| formula | defect level above the valence band [eV], experimental |
|---|---|
| GaAs (F-43m, zincblende, double donor, (+/++) transition, p-type material, for As antisite-related EL2) | 0.5 |
| Si (double donor, substitutional, average of measurements, for Pt) | 0.08 |